AgAl0.2Ga0.8O2 (powder) was studied experimentally, and its optical gap equals 2.3 eV.

BiSeI (E parallel to c, along c) was studied experimentally, and its optical gap equals 1.3 eV.

As measured, Ag8GeTe6 (absorption edge, 295 K) is found to have an optical gap of 0.5 eV.

As measured, ZnO (film, 15 at% F-doped, SILAR-grown) is found to have an optical gap of 3.2 eV.

As measured, PbZr0.52Ti0.48O3 (powder, perovskite, annealed at 600 °C, 2 °C/min; ZrO2 impurity; fit 3.12-3.73 eV, diffuse reflectance Tauc plot) is found to have an optical gap of 3.2 eV.

La2SiO5 (undoped, indirect-allowed Tauc plot, diffuse reflectance) was studied experimentally, and its optical gap equals 4.9 eV.

InP (substrate absorption cutoff, approximate, photoresponse cutoff, 80 K) was studied experimentally, and its optical gap equals 1.4 eV.

Cs0.68Ti1.83O4 (layered titanate, undoped) was studied experimentally, and its optical gap equals 3.6 eV.

As measured, NdVO4 (P21/c, monazite, metastable, recovered after decompression from 12 GPa, optical absorption, 298 K) is found to have an optical gap of 3.3 eV.

As measured, BN (monolayer, hexagonal, direct exciton emission energy, low temperature, not the quasiparticle gap, photoluminescence) is found to have an optical gap of 6.1 eV.

As measured, ZnO (film, direct, c-axis textured sol-gel film, Tauc plot, 298 K) is found to have an optical gap of 3.2 eV.

As measured, Sm2Mn3Sb4S12 is found to have an optical gap of 1.5 eV.

As measured, SnO2 (film, direct, Al-doped (2.31-8.16% Al), nanocrystalline, approximate, optical transmittance) is found to have an optical gap of 4.0 eV.

LiBi4Ta3O14 was studied experimentally, and its optical gap equals 3.5 eV.

Ag2Cu2O3 (film, direct, RF sputtered film) was studied experimentally, and its optical gap equals 2.2 eV.

As measured, InN (P63mc, film, 1e+18 carriers per cm³, wurtzite, 1 um thick film, optical absorption, 298 K) is found to have an optical gap of 0.7 eV.

CdS (direct) was studied experimentally, and its optical gap equals 2.4 eV.

As measured, ZnBi2O6 (diffuse reflectance) is found to have an optical gap of 1.7 eV.

As measured, WO3 (film, monoclinic, hydrothermal nanorod film, rods about 250 nm diameter, UV-vis Tauc plot) is found to have an optical gap of 2.8 eV.

LaMnO3 (powder, orthorhombic, sol-gel powder with La2O3 impurity, UV-Vis spectroscopy) was studied experimentally, and its optical gap equals 1.8 eV.

As measured, La0.8Ca0.2Cr0.78Co0.1Cu0.12O3 (direct, UV-vis absorption) is found to have an optical gap of 1.9 eV.

GaN (film, dimethylhydrazine grown on sapphire, highly resistive, inhomogeneous thickness, optical transmission fit) was studied experimentally, and its optical gap equals 3.3 eV.

As measured, WO3 (powder, monoclinic, calcined at 400 °C) is found to have an optical gap of 2.4 eV.

Ca2GdSbO6 (P21/c, powder, monoclinic double perovskite, diffuse reflectance) was studied experimentally, and its optical gap equals 4.7 eV.

As measured, InP (film, 3.5e+19 carriers per cm³, n-type, Se-doped, Burstein-Moss shifted photoluminescence edge, photoluminescence edge, 300 K) is found to have an optical gap of 1.6 eV.

As measured, SnO2 (film, F-doped, spray pyrolysis at 300 °C, 20 min deposition, optical transmittance) is found to have an optical gap of 3.3 eV.

LiBiO3 (diffuse reflectance) was studied experimentally, and its optical gap equals 1.6 eV.

As measured, ZnO (film, deposited at 100 C, annealed at 800 C, spectroscopic ellipsometry) is found to have an optical gap of 3.2 eV.

As measured, SiC (cubic, exciton band gap, indirect, low temperature, optical absorption edge) is found to have an optical gap of 2.4 eV.

As measured, C (amorphous, film, unhydrogenated, ion beam sputtered, Tauc plot absorption) is found to have an optical gap of 0.6 eV.

Fe2O3 (film) was studied experimentally, and its optical gap equals 1.9 eV.

ZnO (film, hexagonal, direct transition, pulsed laser deposited, annealed at 473 K, Tauc plot) was studied experimentally, and its optical gap equals 3.3 eV.